Experimental results

In the laboratory, InAs (F-43m, zincblende, split-off, 4 K) shows a hole mass of 0.14 m_e. According to lab measurements, Ge (isotropic band approximation, light holes) has a hole mass of 0.04 m_e. In the laboratory, HgTe shows a hole mass of 0.3 m_e. In the laboratory, GaAs (F-43m, zincblende) shows a hole mass of 0.45 m_e. In the laboratory, Mg2Sn (Fm-3m, CaF2 type, single value for the two degenerate upper valence bands) shows a hole mass of 1.3 m_e. According to lab measurements, HgTe (Γ8 band, along [100], 4.2 K) has a hole mass of 0.32 m_e. In the laboratory, GaAs (split-off) shows a hole mass of 0.17 m_e. In the laboratory, InAs (split-off) shows a hole mass of 0.14 m_e. In the laboratory, Mg2Ge (Fm-3m, CaF2 type, single value for the two degenerate upper valence bands) shows a hole mass of 0.31 m_e. In the laboratory, PbTe (Fm-3m, halite, 300 K) shows a hole mass of 0.2 m_e. In the laboratory, GaSb (p-type, cyclotron mass, B along [111], light holes) shows a hole mass of 0.046 m_e. In the laboratory, GaN (single overall value) shows a hole mass of 0.85 m_e. According to lab measurements, CoSb3 (1e+17 carriers per cm³, skutterudite, p-type, non-parabolic Kane band analysis, rises with carrier concentration) has a hole mass of 0.071 m_e. According to lab measurements, CuInTe2 (from free carrier effects, in the basal plane) has a hole mass of 0.85 m_e. According to lab measurements, GaAs (F-43m, zincblende, light holes) has a hole mass of 0.08 m_e. In the laboratory, SnS (Pnma, rhombic, transverse) shows a hole mass of 0.2 m_e. In the laboratory, PbSe (low temperature, longitudinal) shows a hole mass of 0.068 m_e. According to lab measurements, Ge (density-of-states, as used for carrier concentration) has a hole mass of 0.37 m_e. According to lab measurements, CoSb3 (p-type, approximate, from transport) has a hole mass of 0.16 m_e. In the laboratory, Si (light holes) shows a hole mass of 0.14 m_e. In the laboratory, CuBr (weighted average) shows a hole mass of 1.4 m_e. In the laboratory, CdTe (along [100], heavy holes) shows a hole mass of 0.72 m_e. According to lab measurements, Bi2Te3 (approximate) has a hole mass of 0.51 m_e. According to lab measurements, PbTe (L valleys [111], band curvature mass, longitudinal, 298 K) has a hole mass of 0.27 m_e.